Measured properties

Measurements on CoAs3 (Im-3, skutterudite, approximate, 298 K) yield a hole mobility of 4000 cm²/(V s).
By experiment, one obtains for InSb (F-43m, zincblende, approximate, doping below 1e15 cm-3, 77 K) a hole mobility of 9000 cm²/(V s).
Measurements on InAs (approximate) yield a hole mobility of 450 cm²/(V s).
By experiment, one obtains for PbS (Fm-3m, rock salt, 300 K) a hole mobility of 700 cm²/(V s).
By experiment, one obtains for GaN (film, 4e+17 carriers per cm³, p-type, Mg-doped, MBE with ammonia and nitrogen plasma, 298 K) a hole mobility of 10 cm²/(V s).
By experiment, one obtains for SnS (film, 3.7e+13 carriers per cm³, orthorhombic, p-type, polycrystalline, annealed at 573 K, Hall, 298 K) a hole mobility of 24.25 cm²/(V s).
Measurements on CuGaSe2 (film, highest reported value, epitaxial film) yield a hole mobility of 250 cm²/(V s).
Measurements on UO2 (Fm-3m, cubic) yield a hole mobility of 10 cm²/(V s).
Measurements on FeSi2 (film, β, 298 K) yield a hole mobility of 450 cm²/(V s).
Measurements on ZnO (film, 2.8e+19 carriers per cm³, p-type, Ga-doped, N-implanted 1e16 cm-2, annealed at low temperature) yield a hole mobility of 0.6 cm²/(V s).
By experiment, one obtains for SiC (β, lightly doped, 300 K) a hole mobility of 40 cm²/(V s).
Measurements on GaN (film, 8e+15 carriers per cm³, zincblende, p-type, undoped, Hall factor taken as 1, Hall, 298 K) yield a hole mobility of 50 cm²/(V s).
By experiment, one obtains for In0.53Ga0.47As (300 K) a hole mobility of 200 cm²/(V s).
By experiment, one obtains for GaSb (F-43m, 1e+17 carriers per cm³, zincblende, p-type, 300 K) a hole mobility of 800 cm²/(V s).
Measurements on ZnSb (4e+17 carriers per cm³, Cu-doped, p-type, along c, Hall) yield a hole mobility of 660 cm²/(V s).
Measurements on Si (approximate, impurity concentration 1e16 cm-3, 300 K) yield a hole mobility of 490 cm²/(V s).